Measured properties

Task: give the experimental result for K (film, thick bulk-like film on Ru(001)).
Answer: work function 2.3 eV

Task: give the experimental result for Pd.
Answer: work function 5 eV

Q: What work function has been measured for K (average of reported values)?
A: 2.2 eV.

Task: give the experimental result for Ta (Richardson plot value with fitted A, 1400 to 1700 K).
Answer: work function 4.2 eV